Values from experiment

Measurements on CuO (film, 2p3/2, fitted component of corroded coating surface, for Cu) yield a core-level binding energy of 933.5 eV.